Values from experiment

formula	diffusion prefactor D0 (experimental) [cm²/s]
Sn (bct, for Sn, along c)	8.2
ZrO2 (film, oxide layer on Zr, for O, 573 to 659 K)	0.0009
SiO2 (amorphous, film, below 1100 C, for B)	0.00028
Zn0.997Cu0.003 (for Zn, in the basal plane)	3.4
Al0.493Ni0.507 (polycrystal, for Co, 1323 to 1623 K)	57.7
AgBr (for Ag, 541 to 673 K)	100
InAs (for Cd)	0.00043
SiO2 (amorphous, vitreous silica, diffusing as H2 molecules, for H)	9.6e-05